formula	bulk modulus (lab-measured) [GPa]
GaAs (F-43m, zincblende)	75.3
Nb	168